{"formula": "TiO2 (I41/amd, anatase, in the basal plane, 298 K)", "source": "experimental", "linear thermal expansion coefficient [10⁻⁶/K]": 4.09}
{"formula": "HfC (fcc)", "source": "experimental", "linear thermal expansion coefficient [10⁻⁶/K]": 6.6}
{"formula": "AlSb (F-43m, zincblende)", "source": "experimental", "linear thermal expansion coefficient [10⁻⁶/K]": 3.8}
{"formula": "KH (300 to 673 K)", "source": "experimental", "linear thermal expansion coefficient [10⁻⁶/K]": 36}
{"formula": "CsI (298 K)", "source": "experimental", "linear thermal expansion coefficient [10⁻⁶/K]": 55.1}
{"formula": "In0.998Pb0.002 (in the basal plane, 200 K)", "source": "experimental", "linear thermal expansion coefficient [10⁻⁶/K]": 41}